Experimental results

Experiments find that Gd2O3 (Ia-3, C-type, to A-type hexagonal, on compression) has a transition pressure of 7 GPa. Experiment gives RbN3 a transition pressure of 0.5 GPa. Experiments find that KNO3 (II, to IV, 293.2 K) has a transition pressure of 0.285 GPa. Experiment gives CaTe (Fm-3m, NaCl type, to CsCl type) a transition pressure of 33 GPa. Experiment gives HgS (cinnabar, to NaCl structure, on pressure increase, 298 K) a transition pressure of 20 GPa. Experiment gives AlN (ZnS type, to NaCl or NiAs type, coordination 4 to 6) a transition pressure of 17 GPa. Experiments find that K (Im-3m, bcc (K-I), to cF4-Cu type (K-II), 298 K) has a transition pressure of 11.4 GPa. Experiment gives GaAs (F-43m, zincblende, to Cmcm, on pressure increase, 298 K) a transition pressure of 17 GPa. Experiment gives AgNO3 (between modifications II and III, 373 K) a transition pressure of 3.4323 GPa. Experiment gives ThAs (Fm-3m, NaCl type, to CsCl type) a transition pressure of 18 GPa. Experiment gives Fe2O3 (R-3c, hematite, corundum type, to Pbnm perovskite or Rh2O3(II) structure) a transition pressure of 30 GPa. Experiments find that GeO2 (P42/mnm, rutile, to orthorhombic CaCl2-type structure, second-order ferroelastic) has a transition pressure of 26.7 GPa. Experiment gives NaClO3 (between phases II and III, 373 K) a transition pressure of 3.0891 GPa. Experiment gives PdF2 (P42/mnm, rutile, to CaF2 type, coordination 6 to 8) a transition pressure of 6 GPa. Experiment gives Ba24Ge100 (clathrate, to a distorted high-pressure structure, not identified, 298 K) a transition pressure of 3.2 GPa. Experiment gives Y (Y-III, Sm type, to Y-IV, La type hP4, 298 K) a transition pressure of 25 GPa.